Experiment gives W a heat of fusion of 54 kJ/mol. Experiments find that Tm has a heat of fusion of 18 kJ/mol. Experiments find that Zr has a heat of fusion of 15 kJ/mol. Experiment gives Au a heat of fusion of 12 kJ/mol. Experiments find that Au has a heat of fusion of 13 kJ/mol. Experiment gives Rb a heat of fusion of 2.2 kJ/mol. Experiments find that Na2TiO3 (B) has a heat of fusion of 70 kJ/mol. Experiment gives Cs a heat of fusion of 2.1 kJ/mol. Experiment gives CS2 a heat of fusion of 4.4 kJ/mol. Experiment gives Sm (bcc) a heat of fusion of 8.6 kJ/mol. Experiment gives CuFeO2 a heat of fusion of 64 kJ/mol. Experiment gives Sr(OH)2 a heat of fusion of 23 kJ/mol. Experiment gives UO2 (Fm-3m, fluorite) a heat of fusion of 67 kJ/mol. Experiments find that LiPO3 has a heat of fusion of 22 kJ/mol. Experiment gives NaPb a heat of fusion of 17 kJ/mol. Experiment gives GeS a heat of fusion of 23 kJ/mol. Experiment gives Mn2SiO4 a heat of fusion of 89 kJ/mol. Experiments find that Na2SO4 has a heat of fusion of 24 kJ/mol. Experiment gives Kr (Fm-3m, fcc) a heat of fusion of 1.6 kJ/mol. Experiments find that BiBr3 has a heat of fusion of 21 kJ/mol. Experiment gives Cr a heat of fusion of 21 kJ/mol. Experiment gives Zn a heat of fusion of 6.7 kJ/mol. Experiment gives Au a heat of fusion of 13 kJ/mol. Experiment gives CuO a heat of fusion of 56 kJ/mol. Experiment gives Bi (at the melting point) a heat of fusion of 11 kJ/mol. Experiment gives N2O4 (solid) a heat of fusion of 15 kJ/mol. Experiments find that GaSb has a heat of fusion of 67 kJ/mol. Experiment gives Tl a heat of fusion of 4.1 kJ/mol. Experiment gives Bi a heat of fusion of 11 kJ/mol. Experiments find that ZnBr2 has a heat of fusion of 17 kJ/mol. Experiment gives P (white) a heat of fusion of 0.7 kJ/mol. Experiment gives CaI2 a heat of fusion of 42 kJ/mol.